Experimental results

[experimental] InPO4(H2O)2 (β, monoclinic): monoclinic angle β = 91.5 °
[experimental] GeAs4Se (monoclinic): monoclinic angle β = 101 °
[experimental] Al2Mg2Al(Si3AlO10)(OH)8 (sudoite): monoclinic angle β = 97.03 °
[experimental] S (gamma monoclinic): monoclinic angle β = 91.47 °
[experimental] Nd2(WO4)3: monoclinic angle β = 109.65 °
[experimental] Hg4SiS6 (monoclinic): monoclinic angle β = 109.72 °
[experimental] Cu6Sn5 (η'): monoclinic angle β = 98.84 °
[experimental] (PbS)1.12VS2 (monoclinic misfit layer, PbS sublattice): monoclinic angle β = 98.95 °
[experimental] Ca4MgH6(BO3)4(CO3)2 (borcarite): monoclinic angle β = 92.5 °
[experimental] Zr(PO4)(H2PO4)(H2O)2 (γ): monoclinic angle β = 98.7 °
[experimental] Ni3Sn4 (Ni3Sn4 type, monoclinic): monoclinic angle β = 104.8 °
[experimental] Co(NH3)6NpO4(OH)2(H2O)2: monoclinic angle β = 119.3 °
[experimental] K0.91Na0.09Fe0.02Mg0.02Al2.76Cr0.01Ti0.09Si3.04O10(OH)2 (powder, fuchsite (muscovite), natural crystal, microprobe composition): monoclinic angle β = 95.8 °
[experimental] AgPO3 (monoclinic): monoclinic angle β = 93.5 °
[experimental] CsTa6Cl12O2 (powder): monoclinic angle β = 101.57 °
[experimental] Al2(OH)3PO4 (augelite): monoclinic angle β = 112.42 °
[experimental] KAl3Si3O10(OH)2 (muscovite 1M): monoclinic angle β = 101.58 °
[experimental] CsEu(SO4)2(H2O)4: monoclinic angle β = 93.92 °
[experimental] FeSO4(H2O) (powder, szomolnokite, 57Fe-enriched, 298 K): monoclinic angle β = 118.65 °
[experimental] K2(NpO2)3B10O16(OH)2(NO3)2: monoclinic angle β = 90.922 °
[experimental] Fe7S8 (pyrrhotite 4C): monoclinic angle β = 90.4 °
[experimental] Ca(H2O)3Al2Si3O10 (scolecite): monoclinic angle β = 90.64 °
[experimental] RbCuCl3 (powder, γ, 4.2 K): monoclinic angle β = 91.93 °
[experimental] Cd4GeS6 (monoclinic): monoclinic angle β = 110.1 °